[experimental] GaSb (beta-Sn type, high-pressure phase, extrapolated to zero pressure): pressure derivative of the bulk modulus = 7.7
[experimental] CdTe (F-43m, zincblende): pressure derivative of the bulk modulus = 6.4
[experimental] KF (298 K): pressure derivative of the bulk modulus = 5.02
[experimental] Fe2O3 (R-3c, polycrystal, hematite, adiabatic bulk modulus): pressure derivative of the bulk modulus = 4.53
[experimental] KBr (Pm-3m, CsCl structure, high-pressure phase, equation-of-state fit extrapolated to zero pressure): pressure derivative of the bulk modulus = 5.38
[experimental] Mg2SiO4 (Fd-3m, ringwoodite): pressure derivative of the bulk modulus = 5
[experimental] B (powder, β, fit to 97 GPa): pressure derivative of the bulk modulus = 2.23
[experimental] Fe0.8Ni0.2 (ε (hcp), high-pressure phase, extrapolated to zero pressure): pressure derivative of the bulk modulus = 4.95
[experimental] Ge3N4 (α): pressure derivative of the bulk modulus = 2.1
[experimental] LiBr: pressure derivative of the bulk modulus = 4.63
[experimental] CsCl: pressure derivative of the bulk modulus = 5.1
[experimental] MgH2 (PbO2 type): pressure derivative of the bulk modulus = 3.2
[experimental] FeAl (isothermal, 298 K): pressure derivative of the bulk modulus = 5.6
[experimental] CO2 (solid, high-pressure solid, extrapolated to zero pressure, 298 K): pressure derivative of the bulk modulus = 7.8
[experimental] Si: pressure derivative of the bulk modulus = 4.24
[experimental] LiF (Fm-3m, rock salt): pressure derivative of the bulk modulus = 3.9
[experimental] Ca(OH)2: pressure derivative of the bulk modulus = 5.2
[experimental] Ta (Im-3m, bcc, Vinet fit, Ar pressure medium): pressure derivative of the bulk modulus = 3.58
[experimental] SiC (R3m, 15R): pressure derivative of the bulk modulus = 4.3
[experimental] Fe (P63/mmc, hcp, Birch-Murnaghan EoS fit, extrapolated to zero pressure, 298 K): pressure derivative of the bulk modulus = 6.2
[experimental] MgSiO3 (Pnma, bridgmanite): pressure derivative of the bulk modulus = 4.09
[experimental] Mg1.86Fe0.14SiO4 (olivine): pressure derivative of the bulk modulus = 5.1
[experimental] CaO (adiabatic): pressure derivative of the bulk modulus = 5.23
[experimental] Fe3O4 (Fd-3m, magnetite, adiabatic, VRH average, natural crystal): pressure derivative of the bulk modulus = 5.1
[experimental] CuGaS2 (gallite, isothermal): pressure derivative of the bulk modulus = 6.5
[experimental] TiO2 (P42/mnm, rutile, from high-pressure experiments): pressure derivative of the bulk modulus = 7.3
[experimental] Mg2SiO4 (Pnma, polycrystal, α, olivine, adiabatic, data to 12.5 GPa): pressure derivative of the bulk modulus = 4.44
[experimental] SrO (Fm-3m, rocksalt, adiabatic): pressure derivative of the bulk modulus = 6
[experimental] Fe2O3 (α): pressure derivative of the bulk modulus = 4.5
[experimental] NaCl (Fm-3m, rock salt, isothermal modulus, 298 K): pressure derivative of the bulk modulus = 4.96
[experimental] GdSr2RuCu2O8 (P4/mmm, powder, tetragonal, Birch-Murnaghan fit to 32 GPa): pressure derivative of the bulk modulus = 8.5
[experimental] Pd (Fm-3m): pressure derivative of the bulk modulus = 5.3